Measurements on HgS (hypercinnabar, measured specific gravity) yield a density of 7.43 g/cm³. Measurements on CaHPO4 (298 K) yield a density of 2.92 g/cm³. By experiment, one obtains for KHS (hexagonal, 298 K) a density of 1.69 g/cm³. Measurements on Co (Fm-3m, α, fcc, high-temperature phase) yield a density of 8.7 g/cm³. Measurements on Ba(UO2)6O4(OH)6(H2O)8 (billietite, measured specific gravity) yield a density of 5.28 g/cm³. By experiment, one obtains for Te (α, specific gravity 60/60 F, 289 K) a density of 6.24 g/cm³. By experiment, one obtains for Al2O3 (corundum, synthetic, marker matched to heavy liquid) a density of 4 g/cm³. Measurements on CuCN yield a density of 2.91 g/cm³. Measurements on CuGaS2 (I-42d, gallite, X-ray density) yield a density of 4.37 g/cm³. Measurements on Fe3Al2(SiO4)3 (Ia-3d, almandine, calculated from X-ray cell) yield a density of 4.313 g/cm³. Measurements on Al5(PO4)(SO4)(OH)10(H2O)8 (hotsonite, triclinic) yield a density of 2.06 g/cm³. Measurements on AlNH4(SO4)2(H2O)12 (288 to 298 K) yield a density of 1.64 g/cm³. By experiment, one obtains for Na2ZrO3 (hexagonal) a density of 4 g/cm³. Measurements on FeS2 (Pnnm, marcasite) yield a density of 4.89 g/cm³. By experiment, one obtains for Cr2AlC (P63/mmc, theoretical density from lattice parameters) a density of 5.24 g/cm³. By experiment, one obtains for NiAl2O4 (spinel) a density of 4.45 g/cm³. Measurements on MgAl2O4 (Fd-3m, spinel, given as specific gravity) yield a density of 3.55 g/cm³. Measurements on CrI2 (C2/m, monoclinic) yield a density of 5.196 g/cm³. Measurements on V yield a density of 6.2 g/cm³. Measurements on Ge (at STP) yield a density of 5.323 g/cm³. Measurements on PbCl2 (288 K) yield a density of 5.8053 g/cm³. By experiment, one obtains for MnAl2Si2O6(OH)4 (carpholite) a density of 2.94 g/cm³. Measurements on ZrSe2 (P-3m1) yield a density of 5.47 g/cm³. Measurements on Ag3Sb (Pmm2, dyscrasite, calculated from X-ray cell) yield a density of 9.75 g/cm³.